Q: What superconducting temperature has been measured for W?
A: 0.015 K.

Task: give the experimental result for Ge10Rh4Y5 (Sc5Co4Si10 type).
Answer: superconducting temperature 1.35 K

Task: give the experimental result for NbC0.25N0.75 (Fm-3m, NaCl type).
Answer: superconducting temperature 17.8 K

Q: What superconducting temperature has been measured for Ba2YRu0.9Cu0.1O6 (ceramic, double perovskite, zero resistance)?
A: 30 K.

Q: What superconducting temperature has been measured for La1.8Sr0.2CuO4 (K2NiF4 type)?
A: 38 K.

Q: What superconducting temperature has been measured for Mo0.61C0.39 (polycrystal, eta-MoC1-x, hexagonal, onset)?
A: 8.05 K.

Task: give the experimental result for Nb3Sn (off-stoichiometric).
Answer: superconducting temperature 18.5 K

Q: What superconducting temperature has been measured for YBa2(Cu0.91Fe0.09)3O7.1 (at 5 Oe)?
A: 70 K.

Task: give the experimental result for Cr0.65Ir0.35 (hexagonal close-packed).
Answer: superconducting temperature 0.59 K

Task: give the experimental result for Nb (approximate).
Answer: superconducting temperature 9.4 K

Task: give the experimental result for Ir5Th (D2_d).
Answer: superconducting temperature 3.93 K

Q: What superconducting temperature has been measured for Zr?
A: 0.49 K.